Reported measurements

| composition | density [g/cm³], measured |
|---|---|
| Ag3SbS3 (R3c, pyrargyrite, X-ray density, 299 K) | 5.9 |